Reported measurements

[measured] Au (film, at 1500 nm, indicative, varies with preparation): extinction coefficient = 10.4